Reported measurements

## ZrSiO4 (I41/amd, zircon, natural, 100 ppm U)
Measured results
density: 4.6 g/cm³

## Y3Al5O12 (cubic, Ce-doped scintillator)
Measured results
density: 4.5 g/cm³

## Nb2AlC (211 MAX phase, theoretical density from lattice parameters)
Measured results
density: 6.5 g/cm³

## Ba3Co2Fe24O41 (ferroxplana)
Measured results
density: 5.3 g/cm³